Reported measurements

Q: What unit cell has been measured for Cu2GeSe3 (tetragonal, 473 K)?
A: a = 5.61 Å, c = 10.99 Å.